Measured properties

formula & method & static permittivity \\
\hline
AlN (P63mc, wurtzite, at 1 kHz, along c) & experiment & 9.3 \\
Sb2O3 (at about 2 MHz) & experiment & 12.8 \\
PbCO3 (cerussite, along b) & experiment & 23.2 \\
CsNO3 (at 0.5 MHz, along c, 298 K) & experiment & 8.3 \\
CaMg(CO3)2 (dolomite, at radio frequency, along c) & experiment & 6.11 \\
KCl & experiment & 5 \\
LiNbO3 (along polar axis) & experiment & 28 \\
KCl (Fm-3m, NaCl structure, 75 K) & experiment & 4.55 \\
BaTiO3 (ceramic, poled, perpendicular to poling axis, clamped (constant strain), low signal, 298 K) & experiment & 1115 \\
BeO (ceramic, 99% beryllia, at 1 MHz, 773 K) & experiment & 6.9 \\
Yb2O3 (at 0.5 to 1.5 MHz, 293 K) & experiment & 12.6 \\
SiO2 (amorphous, fused silica, 293 K) & experiment & 3.7 \\
NaNO2 (orthorhombic, eps33, unclamped, along c) & experiment & 5 \\
CdS (in the basal plane, 300 K) & experiment & 8.67 \\
Si3N4 (ceramic, β, 298 K) & experiment & 7.9 \\
GaAs (semi-insulating, microwave substrate) & experiment & 13 \\